Table 5. Bandgap of some solids
Material	Eg (eV)
RbNdTa₂O₇	4.54
Rb₂Ag₂GeSe₄	1.83